Experimental results

Task: give the experimental result for SiO2 (α-quartz).
Answer: elastic constant C14 -18 GPa

Q: What elastic constant C14 has been measured for LiNbO3 (constant electric field)?
A: 9.4 GPa.

Task: give the experimental result for Fe2O3.
Answer: elastic constant C14 -13 GPa

Q: What elastic constant C14 has been measured for Te?
A: 13 GPa.

Task: give the experimental result for La3Ga5SiO14 (langasite).
Answer: elastic constant C14 14 GPa

Q: What elastic constant C14 has been measured for SiO2 (α quartz, constant electric field)?
A: -18 GPa.

Q: What elastic constant C14 has been measured for SiO2 (quartz, adiabatic, 298 K)?
A: 17 GPa.

Task: give the experimental result for SiO2 (quartz).
Answer: elastic constant C14 -18 GPa

Task: give the experimental result for Ag3SbS3 (R3c, pyrargyrite).
Answer: elastic constant C14 -0.4 GPa

Q: What elastic constant C14 has been measured for Al2O3 (trigonal)?
A: 23 GPa.

Task: give the experimental result for Fe2O3 (R-3c, hematite, sample quality questionable, 298 K).
Answer: elastic constant C14 -13 GPa